According to lab measurements, CoF2 has a melting point of 1202 °C. In the laboratory, Nb3Ge2 (incongruent) shows a melting point of 2040 °C. In the laboratory, S (P21/c, β (monoclinic S8)) shows a melting point of 119.25 °C. In the laboratory, BeF2 (measured on initially vitreous sample) shows a melting point of 545 °C.